Measured properties

## Zn2Mo3O8 (Mo1-O4 bond, for Mo-O)
Measured results
bond length: 2.002 Å

## B4Cl4 (P42/nmc, shorter of two B-B distances, for B-B)
Measured results
bond length: 1.69 Å

## GdSi1.4 (Imma, α-GdSi2 type, Si(2)-Si(2), Si-deficient, nominally GdSi2, for Si-Si)
Measured results
bond length: 2.234 Å

## Y2O3 (Ia-3, Mn2O3 type, mean distance, six-coordinate metal, for Y-O)
Measured results
bond length: 2.27 Å

## Be3N2 (P63/mmc, beta, hexagonal, Be(1) site, trigonal planar, for Be-N)
Measured results
bond length: 1.64 Å

## RbH (Fm-3m, rock-salt, for Rb-H)
Measured results
bond length: 3.02 Å

## NbSe2 (CdX2 type, for Nb-Se)
Measured results
bond length: 2.59 Å

## AlP (deduced from lattice constant, for Al-P)
Measured results
bond length: 2.367 Å

## CaSO4(H2O)2 (gypsum, water, first H, for O-H)
Measured results
bond length: 1.002 Å

## NaAlSi2O6 (jadeite, mean over AlO6 octahedron, for Al-O)
Measured results
bond length: 1.928 Å

## ErRh4B4 (P42/nmc, primitive tetragonal, for Rh-B)
Measured results
bond length: 2.18 Å

## Cu2FeSnS4 (stannite, for Sn-S)
Measured results
bond length: 2.42 Å